Measured properties

## SiO2 (cristobalite, marked uncertain, 298 K)
Experimental results
formation enthalpy: -909.5 kJ/mol

## CaAl2O4 (298 K)
Experimental results
formation enthalpy: -2321.3 kJ/mol

## VBr3 (298 K)
Experimental results
formation enthalpy: -433.5 kJ/mol

## Sc2(WO4)3
Experimental results
formation enthalpy: -4657 kJ/mol

## FeTiO3 (R-3, ilmenite, internally consistent dataset, optimised value, 298 K)
Experimental results
formation enthalpy: -1231.9 kJ/mol

## Ga2Se3 (cubic)
Experimental results
formation enthalpy: -369 kJ/mol

## MgO (Fm-3m, periclase, 298 K)
Experimental results
formation enthalpy: -601.5 kJ/mol

## AgNO2 (298.15 K)
Experimental results
formation enthalpy: -44.4 kJ/mol

## Ag5Hg8
Experimental results
formation enthalpy: -16 kJ/mol

## UB2 (298 K)
Experimental results
formation enthalpy: -164.5 kJ/mol

## SiC (β, cubic, 298 K)
Experimental results
formation enthalpy: -65.3 kJ/mol

## MgCr2O4 (298 K)
Experimental results
formation enthalpy: -1784.1 kJ/mol

## Fe(VO3)2 (298 K)
Experimental results
formation enthalpy: -1899 kJ/mol

## Na2O (Fm-3m, C1 type, 298 K)
Experimental results
formation enthalpy: -430.6 kJ/mol

## NaF (villiaumite, 298 K)
Experimental results
formation enthalpy: -573.6 kJ/mol

## Cu2O
Experimental results
formation enthalpy: -168.6 kJ/mol

## CrO2 (P42/mnm, rutile, 298 K)
Experimental results
formation enthalpy: -590 kJ/mol

## CaSiO3 (wollastonite, 298 K)
Experimental results
formation enthalpy: -1567.3 kJ/mol

## CuSO4 (Pnma, chalcocyanite, 298.15 K)
Experimental results
formation enthalpy: -771.4 kJ/mol

## NaClO4(H2O) (monoclinic, 298 K)
Experimental results
formation enthalpy: -678 kJ/mol

## RbN3 (tetragonal, 298 K)
Experimental results
formation enthalpy: 3.9 kJ/mol

## ZrN (fcc, 298 K)
Experimental results
formation enthalpy: -365.5 kJ/mol

## Cu2O (298 K)
Experimental results
formation enthalpy: -166.7 kJ/mol

## LiAlSiO4 (eucryptite, 298.15 K)
Experimental results
formation enthalpy: -2123.3 kJ/mol